Measured properties

Q: What unit cell has been measured for Mn1.8Co0.2VAl (Fm-3m, polycrystal, L2_1 Heusler, annealed, 298 K)?
A: a = 5.877 Å.

Q: What unit cell has been measured for Ni2P (P-62m, powder, Ni2P type, 298 K)?
A: a = 5.864 Å.

Q: What unit cell has been measured for VOCl (orthorhombic)?
A: a = 3.78 Å, b = 3.3 Å, c = 7.91 Å.

Task: give the experimental result for DyFeO3 (powder, orthorhombic Pbnm).
Answer: unit cell a = 5.303 Å, b = 5.598 Å, c = 7.623 Å

Task: give the experimental result for NH4LiSO4 (high-temperature orthorhombic, Pmcn setting, 478 K).
Answer: unit cell a = 5.299 Å, b = 9.199 Å, c = 8.741 Å

Task: give the experimental result for Ca5Si6O16(OH)2 (clinotobermorite 9 Å, MDO2, triclinic, C-centred triclinic cell).
Answer: unit cell a = 11.156 Å, b = 7.303 Å, c = 9.566 Å

Task: give the experimental result for K2AgBi(NO2)6.
Answer: unit cell a = 10.97 Å

Q: What unit cell has been measured for PuB6 (cubic)?
A: a = 4.12 Å.

Task: give the experimental result for Tl0.6LaSrCu1.4O5.
Answer: unit cell a = 3.771 Å, c = 8.853 Å

Q: What unit cell has been measured for Cu2ZnSnS4 (film, spray pyrolysis, Cu/(Zn+Sn)=1.03, Zn/Sn=0.97)?
A: a = 5.423 Å, c = 10.86 Å.

Task: give the experimental result for SnNi3 (hP8).
Answer: unit cell a = 5.286 Å, c = 4.243 Å

Q: What unit cell has been measured for Se (trigonal A8, 298 K)?
A: a = 4.364 Å, c = 4.959 Å.

Q: What unit cell has been measured for Rh2P (Fm-3m, fluorite type)?
A: a = 5.51 Å.

Q: What unit cell has been measured for Kr (Fm-3m, fcc, 4 K)?
A: a = 5.644 Å.

Q: What unit cell has been measured for YBa2CoCu2O7.25 (P4/mmm)?
A: a = 3.891 Å, c = 11.674 Å.

Q: What unit cell has been measured for Ni3Sn (P63/mmc, LT, Mg3Cd type)?
A: a = 5.298 Å.

Q: What unit cell has been measured for Ni2MnGa (Fm-3m, L2_1 Heusler, austenite, above martensitic transformation, approximate)?
A: a = 5.82 Å.

Q: What unit cell has been measured for ZnI2 (P42/nmc, HgI2 type (C13), tetragonal, 298 K)?
A: a = 4.338 Å, c = 11.788 Å.

Task: give the experimental result for Ta4AlC3 (MAX phase).
Answer: unit cell a = 3.08 Å, c = 23.7 Å

Q: What unit cell has been measured for Gd0.5Er0.5Cr0.8Mn0.2O3 (ceramic, orthorhombic perovskite, 298 K)?
A: a = 5.553 Å, b = 7.544 Å, c = 5.272 Å.

Task: give the experimental result for LiFePO4 (powder, olivine, Li:Fe 1.00, carbon-containing sample).
Answer: unit cell a = 10.324 Å, b = 6.004 Å, c = 4.69 Å

Q: What unit cell has been measured for ZrO2 (P42/nmc, tetragonal)?
A: a = 3.64 Å, c = 5.27 Å.

Task: give the experimental result for Rb2(NpO2)2(SeO4)3(H2O)7.
Answer: unit cell a = 8.39 Å, b = 11.77 Å, c = 13.21 Å

Task: give the experimental result for HgBa2CuO4 (polycrystal).
Answer: unit cell a = 3.872 Å, c = 9.486 Å